Measured properties

formula & method & unit cell \\
\hline
RbFeF4 (phase IV, 300 K) & experiment & a = 7.62 Å, b = 7.647 Å, c = 6.273 Å \\
LiI (cF8) & experiment & a = 6 Å \\
Tl4SnTe3 (tetragonal) & experiment & a = 8.813 Å \\
HI (tetragonally distorted fcc, 21 K) & experiment & a = 5.95 Å, c = 6.43 Å \\
Fe2.4Cr1.3MoSi (R phase, precipitate in steel, semi-quantitative composition) & experiment & a = 10.83 Å, c = 19.15 Å \\
Hg3S2Cl2 (I213, α, cubic) & experiment & a = 8.949 Å \\
Cs4GeP4S12 (monoclinic) & experiment & a = 12.648 Å, b = 8.302 Å, c = 24.243 Å \\
LaBa2Cu3O7 (average of several reports) & experiment & a = 3.94 Å, b = 3.95 Å \\
Ti0.511Ni0.485Dy0.004 (B19' martensite, matrix phase of solution-treated 10 at.% Dy alloy, EDS composition, 298 K) & experiment & a = 2.903 Å, b = 4.125 Å, c = 4.656 Å \\
HoTe2 (P4/nmm, Cu2Sb type) & experiment & a = 4.264 Å, c = 8.872 Å \\
V2AlC & experiment & a = 2.916 Å, c = 13.13 Å \\
Ge4Bi2Te7 (trigonal) & experiment & c = 72.847 Å \\
CdThO3 (perovskite type, pseudocubic cell) & experiment & a = 8.74 Å \\
Pb3Sb8S15 (fülöppite) & experiment & b = 11.727 Å \\
Cr0.8Cu0.8S4Ti1.2 (Fd-3m, spinel) & experiment & a = 9.916 Å \\
PuIn3 (Pm-3m, partially ordered AuCu3 type) & experiment & a = 4.607 Å \\
Ba6Ti17O40 & experiment & a = 9.883 Å, b = 17.08 Å, c = 18.92 Å \\
Dy0.6Ca0.4Ba1.6Sr0.4Cu3O6.05 (polycrystal, tetragonal RE-123 structure) & experiment & a = 3.859 Å, c = 11.705 Å \\
Cd0.7In0.3V0.3Cr1.7S4 (Fd-3m, spinel) & experiment & a = 10.308 Å \\
(NH4)2PbCl6 (Fm-3m, K2PtCl6 type (J1_1)) & experiment & a = 10.16 Å \\
Ti0.21Co0.79 (cubic TiCo3) & experiment & a = 3.603 Å \\
TiO2 (P42/mnm, powder, rutile, 295 K) & experiment & a = 4.596 Å, c = 2.96 Å \\
Na3V(PO3)3N (cubic) & experiment & a = 9.44 Å \\
PuMo6Se8 (R-3, rhombohedral, hexagonal axes) & experiment & a = 9.48 Å, c = 11.91 Å \\